When KI (Fm-3m, NaCl type, 298 K) is measured, the elastic constant C12 is 4.5 GPa.